Reported measurements

Measurements on LiNbO3 (film, at 632.8 nm, film on sapphire grown at 710 C, RBS thickness, in the basal plane) yield a refractive index of 2.3.

By experiment, one obtains for NaCaB5O9(H2O)8 (at 589 nm, ulexite, least principal value) a refractive index of 1.5.